Values from experiment

- Ag (film, at 1938 nm): reflectance (experimental) 99.5 %
- Ag3Pb6Sb11S24 (P21/c, at 580 nm, ramdohrite, R2, higher of two polarised values): reflectance (experimental) 40.2 %
- InSb (at 619.9 nm, derived from ellipsometric optical constants, 300 K): reflectance (experimental) 44.3 %
- NiS (at 650 nm, millerite, R'e, section may not be exactly parallel to c, along c): reflectance (experimental) 61 %
- Fe3O4 (magnetite, white light, natural mineral, mean value): reflectance (experimental) 21.1 %
- Cd (at 12030 nm, cast): reflectance (experimental) 98.2 %
- Ni (at 1600 nm, polished, measured in air, 294 K): reflectance (experimental) 78.5 %
- RuS2 (Pa-3, at 546 nm, laurite (pyrite type), natural mineral): reflectance (experimental) 42.6 %
- InSb (at 826.6 nm, derived from ellipsometric optical constants, 300 K): reflectance (experimental) 40.6 %
- Ni9BiTeS8 (P4/mmm, at 589 nm, tellurohauchecornite, R2, higher value of anisotropic polished section): reflectance (experimental) 49.4 %
- FeS2 (at 600 nm, marcasite, minimum): reflectance (experimental) 49 %
- Pt (at 200 nm): reflectance (experimental) 39 %
- Ag2ZnSnS4 (at 420 nm, pirquitasite, R1, natural Fe-bearing grain): reflectance (experimental) 24.6 %
- Sb (at 625 nm, native mineral, in air, unpolarised, mean over measurements): reflectance (experimental) 68.2 %
- AgBr (at 23000 nm, residual-ray band): reflectance (experimental) 12.9 %
- Al (film, at 550 nm, standard technical mirror layer, fresh): reflectance (experimental) 89 %
- Al (film, at 650 nm, freshly evaporated): reflectance (experimental) 90.3 %
- Au (film, at 10000 nm): reflectance (experimental) 99 %
- Au (at 460 nm): reflectance (experimental) 37 %
- Bi (visible light): reflectance (experimental) 67.9 %
- Bi2Te3 (at 470 nm, tellurobismuthite): reflectance (experimental) 62.1 %
- FeNi2S4 (at 470 nm, violarite): reflectance (experimental) 38.3 %
- PbTe (Fm-3m, at 589 nm, altaite, polished section): reflectance (experimental) 64 %
- NiSbS (at 470 nm, ullmannite): reflectance (experimental) 47.6 %
- Pb5Sb4S11 (at 625 nm, boulangerite, mean over grains, unpolarised light, natural mineral): reflectance (experimental) 37.6 %
- Ag16As2S11 (at 546 nm, pearcite): reflectance (experimental) 31.9 %
- Pd3Pb2 (P63/mmc, at 580 nm, plumbopalladinite, NiAs type, Rp, lesser principal reflectance, natural mineral): reflectance (experimental) 57 %
- Rh (film, at 3000 nm, evaporated film): reflectance (experimental) 94.5 %
- ZnS (F-43m, at 1000 nm, sphalerite, natural mineral, mean of measurements, in air): reflectance (experimental) 15.6 %
- CaTiSiO5 (at 1000 nm, titanite, mean, unpolarised light, polished section): reflectance (experimental) 10 %
- Au (at 470 nm): reflectance (experimental) 36.4 %
- RhNiAs (P4/nmm, at 546 nm, zaccariniite, Cu2Sb type, R2, synthetic): reflectance (experimental) 54.1 %